Reported measurements

By experiment, one obtains for Cr0.18Fe0.82 (polycrystal, for Fe, 1123 to 1693 K) a diffusion prefactor D0 of 1.34 cm²/s.

Measurements on Si (vacancy mechanism, for B) yield a diffusion prefactor D0 of 0.76 cm²/s.

Measurements on Ag (Fm-3m, fcc, for Sn) yield a diffusion prefactor D0 of 0.25 cm²/s.

By experiment, one obtains for Si (interstitial oxygen, intrinsic diffusion, combined fit to several measurements, for O, 623 to 1523 K) a diffusion prefactor D0 of 0.13 cm²/s.

Measurements on Fe (Im-3m, α, for C) yield a diffusion prefactor D0 of 0.006 cm²/s.

By experiment, one obtains for Li (polycrystal, for Au, 320 to 426 K) a diffusion prefactor D0 of 0.21 cm²/s.

By experiment, one obtains for GaAs (purest Mg, assumed distribution, for Mg) a diffusion prefactor D0 of 0.026 cm²/s.

Measurements on Al (Fm-3m, fcc, for Mg, 668 to 850 K) yield a diffusion prefactor D0 of 0.117 cm²/s.

By experiment, one obtains for CaO (neutron-irradiated, 37Ar tracer, depends on neutron dose, for Ar, 1373 to 2073 K) a diffusion prefactor D0 of 0.55 cm²/s.

By experiment, one obtains for LiNbO3 (Y-cut, for Ti) a diffusion prefactor D0 of 0.0004 cm²/s.

By experiment, one obtains for Cu (for Cu) a diffusion prefactor D0 of 0.5 cm²/s.

By experiment, one obtains for Ge (for Al) a diffusion prefactor D0 of 1300 cm²/s.

By experiment, one obtains for Ti0.913Fe0.087 (for Nb, 1173 to 1773 K) a diffusion prefactor D0 of 0.029 cm²/s.

Measurements on Co (fcc, for Co, 944 to 1743 K) yield a diffusion prefactor D0 of 2.54 cm²/s.

By experiment, one obtains for Si (for Sb) a diffusion prefactor D0 of 10 cm²/s.

Measurements on Si (gallium-doped silicon powder source, for Ga, 1173 to 1323 K) yield a diffusion prefactor D0 of 60 cm²/s.

By experiment, one obtains for Ag0.17Au0.83 (110mAg tracer, for Ag, 923 to 1284 K) a diffusion prefactor D0 of 0.09 cm²/s.

Measurements on Ag (for Ag, 733 to 1173 K) yield a diffusion prefactor D0 of 0.9 cm²/s.

By experiment, one obtains for Au (Fm-3m, fcc, first term of two-exponential fit, for Au, 603 to 1333 K) a diffusion prefactor D0 of 0.0225 cm²/s.

By experiment, one obtains for Tl (P63/mmc, hcp, for Au, along c, 393 to 499 K) a diffusion prefactor D0 of 2e-05 cm²/s.

By experiment, one obtains for Ni0.81Fe0.19 (for Fe, 1223 to 1523 K) a diffusion prefactor D0 of 0.004 cm²/s.

By experiment, one obtains for Si (for He, 1373 to 1473 K) a diffusion prefactor D0 of 0.11 cm²/s.

By experiment, one obtains for Si (for Cr, 1373 to 1523 K) a diffusion prefactor D0 of 0.01 cm²/s.

By experiment, one obtains for Zn (for Zn, along c, 473 to 688 K) a diffusion prefactor D0 of 0.08 cm²/s.